Experimental results

composition	reflectance (experimental) [%]
Ni (at 2000 nm, polished surface)	84
Au (film, at 650 nm)	95.5
CoS2 (at 589 nm, cattierite)	33.9
Si (amorphous, at 500 nm, typical value, varies with preparation, 298 K)	48
Si (at 20000 nm, polished surface, 298 K)	28
FeS2 (at 540 nm, marcasite, maximum)	55
AgSbS2 (miargyrite, white light (3050 K source), relative to pyrite 54.5%, mean over orientations, 298 K)	33.9
Al (at 516.6 nm)	92.28